Laboratory data

Task: give the experimental result for La0.65Ca0.35MnO3.
Answer: Curie temperature 262 K

Task: give the experimental result for MnCr2O4 (spinel).
Answer: Curie temperature 51 K

Q: What Curie temperature has been measured for Ni(IO3)2(H2O)2?
A: 3.2 K.

Task: give the experimental result for Ni43Mn44Fe2Sn11 (Fm-3m, polycrystal, L2_1 austenite, austenitic phase, in 100 Oe).
Answer: Curie temperature 298 K

Task: give the experimental result for UNiSi2 (Cmcm, CeNiSi2 type).
Answer: Curie temperature 95 K

Task: give the experimental result for HoFe11Ti (I4/mmm, ThMn12 type).
Answer: Curie temperature 530 K

Q: What Curie temperature has been measured for Ba2Co2Fe12O22 (Y-type)?
A: 613 K.

Q: What Curie temperature has been measured for FeNi3 (disordered alloy)?
A: 860 K.

Task: give the experimental result for Ho (onset of ferromagnetic c-axis component).
Answer: Curie temperature 20 K

Q: What Curie temperature has been measured for Fe0.646Ni0.354 (annealed)?
A: 505 K.

Q: What Curie temperature has been measured for La0.3Pr0.5Sr0.2MnO3?
A: 188 K.

Task: give the experimental result for ErAl1.77Ni0.23.
Answer: Curie temperature 25 K